Measured properties

| composition | density [g/cm³], measured |
|---|---|
| H2O (ice VI, 98 K) | 1.31 |
| Ca2B14O23(H2O)8 (ginorite) | 2.09 |
| ICl3 (298 K) | 3.12 |
| C (graphite, true (pore-free) density) | 2.26 |